[experimental] Cu (polycrystal, fcc, annealed bar): bulk modulus = 136 GPa
[experimental] Rh (Fm-3m, fcc): bulk modulus = 280 GPa
[experimental] GaN (hexagonal): bulk modulus = 188 GPa
[experimental] La0.8Rh4P12 (Im-3, filled skutterudite): bulk modulus = 120 GPa
[experimental] Al2O3 (ceramic): bulk modulus = 257 GPa
[experimental] Mg3Al2Si3O12 (Ia-3d, pyrope): bulk modulus = 175 GPa
[experimental] Au (adiabatic, 298 K): bulk modulus = 172 GPa
[experimental] Cs (measurement temperature between 1 and 300 K): bulk modulus = 2 GPa
[experimental] Cu0.959Zn0.041 (from single-crystal elastic constants, 300 K): bulk modulus = 133 GPa
[experimental] Gd: bulk modulus = 36 GPa
[experimental] NaF (villiaumite): bulk modulus = 46 GPa
[experimental] Be (polycrystal, 298 K): bulk modulus = 112 GPa
[experimental] Cs (Im-3m, bcc): bulk modulus = 2.1 GPa
[experimental] K0.7Na0.3AlSi3O8 (hollandite-II, isothermal, high-pressure phase extrapolated to zero pressure, K'=4 and V0=239.4 A3 fixed, 300 K): bulk modulus = 160 GPa
[experimental] CaCO3 (R-3c, calcite): bulk modulus = 70 GPa
[experimental] Al (polycrystal): bulk modulus = 69 GPa